Measured properties

formula	ferroelectric Curie temperature (lab-measured) [°C]
Co3B7O13Cl (boracite)	350
Pb0.8Sn0.2Ti0.95Mn0.05O3 (ceramic, tetragonal perovskite, nominal composition, >95% dense)	470
((Na0.4625Li0.0375K0.5)(Nb0.89Sb0.11)O3)0.97(CaZrO3)0.03 (ceramic, 001-textured, F001 96%)	127
KH2AsO4	-178
Ba0.9Sr0.1TiO3 (ceramic, tetragonal, sol-gel nanocrystalline ceramic)	100
PbZr0.15Ti0.85O3 (film, approximate, (111) textured film on silicon)	420
K0.44Na0.52Li0.04Nb0.84Ta0.10Sb0.06O3 (ceramic)	265
BaTiO3 (cubic-tetragonal transition, approximate)	135
Ba0.67Sr0.33TiO3 (ceramic, field-induced operation)	25
Bi0.375Pb0.625Sc0.375Ti0.625O3 (ceramic, perovskite, nanostructured, about 80 nm grains, broadened transition, approximate)	442
Pb0.6Ba0.4Nb2O6 (ceramic)	290
Pb0.72La0.28TiO3 (perovskite, nominal composition, 28% La)	-25
K0.99Li0.01Ta0.61Nb0.39O3 (perovskite)	11
BaTiO3 (ceramic, on cooling)	120
PrBi3Ti3O12 (layer-structure oxide, ferroelectricity marked uncertain)	400
Sr0.25Ba0.75Nb2O6 (tungsten bronze, approximate)	200
PbNb2O6 (tungsten-bronze type)	570
(Na0.475K0.475Li0.05NbO3)0.98(Bi0.48Na0.48Ba0.04TiO3)0.02	415
K0.485Na0.485Li0.03Nb0.80Ta0.20O3 (ceramic)	323
Bi4Ti3O12 (undoped)	675
PbZrO3 (Curie temperature of antiferroelectric end member)	230
Pb2CrNbO6 (perovskite)	5
Ge4SbTe5 (NaCl type, bulk alloy, endothermic peak)	329
Rb3MoO3F3 (tetragonal phase II to cubic paraelectric phase I)	265